As measured, Sr3Fe2O6.9 (for Fe, 4 K) is found to have a hyperfine field of 279 kOe. CuFe2S3 (cubanite, for Fe) was studied experimentally, and its hyperfine field equals 332 kOe. As measured, CoFe2Se4 (higher-field site of two Fe sites, magnetically ordered, for Fe) is found to have a hyperfine field of 115 kOe. Eu3Fe5O12 (garnet, one of two Eu sites; temperature given as (0) K, for Eu, 0 K) was studied experimentally, and its hyperfine field equals 630 kOe. GdFeO3 (orthoferrite, extrapolated to 0 K, for Fe) was studied experimentally, and its hyperfine field equals 551 kOe. As measured, Eu0.8Gd0.2FeO3 (for Fe, 298 K) is found to have a hyperfine field of 504 kOe. As measured, Mn5Ge3 (for Mn, 90 K) is found to have a hyperfine field of 191 kOe. Fe3O4 (powder, magnetite, B site, for Fe, 150 K) was studied experimentally, and its hyperfine field equals 476 kOe. As measured, CoAl0.1Fe1.9O4 (Fd-3m, spinel, octahedral B site, for Fe, 298 K) is found to have a hyperfine field of 514 kOe. GdMn2 (Fd-3m, C15, for Mn, 1.4 K) was studied experimentally, and its hyperfine field equals 130 kOe. Ni (at impurity nucleus in host metal, for Cu, 290 K) was studied experimentally, and its hyperfine field equals 47 kOe. As measured, La0.3Sr0.7FeO3 (perovskite, high-spin Fe3+ site, for Fe, 4.2 K) is found to have a hyperfine field of 460 kOe.